Experimental results

## Ce2(MoO4)3 (at 570 nm, tetragonal, in the basal plane)
Measured results
refractive index: 2.0403

## InAs (at 195 nm, cubic)
Measured results
refractive index: 1.583

## KAlSi3O8 (at 589 nm, orthoclase, natural yellow crystal, Madagascar, least principal value)
Measured results
refractive index: 1.522

## Al0.1Ga0.9N (P63mc, film, at 500 nm, wurtzite, in the basal plane)
Measured results
refractive index: 2.4

## Mn (at 641 nm, vacuum-distilled Mn)
Measured results
refractive index: 2.61

## H2O (ice, visible, 265 K)
Measured results
refractive index: 1.31

## MgCr2O4 (Fd-3m, at 589 nm, spinel)
Measured results
refractive index: 2

## SiO0.71N0.82 (amorphous, film)
Measured results
refractive index: 1.74

## NaNO3 (at 589 nm, soda niter, in the basal plane)
Measured results
refractive index: 1.585

## CsBr (at 1500 nm)
Measured results
refractive index: 1.671

## ZnTe (at 5000 nm, cubic)
Measured results
refractive index: 2.698

## SiO2 (at 589 nm, tridymite, middle principal value)
Measured results
refractive index: 1.469

## BeMg3Al8O16 (at 589 nm, taaffeite, along c)
Measured results
refractive index: 1.718

## KB5O8(H2O)4 (at 589 nm, santite, greatest principal value)
Measured results
refractive index: 1.48

## Al2SiO5 (at 589 nm, andalusite, least principal value)
Measured results
refractive index: 1.633

## SiO1.11N0.455 (amorphous, film)
Measured results
refractive index: 1.65